compound, source, unit cell
FePt (tP4), lab-measured, a = 3.86 Å
"Ni0.65Ge0.35 (P63/mmc, NiAs type)", lab-measured, "a = 3.96 Å, c = 5.05 Å"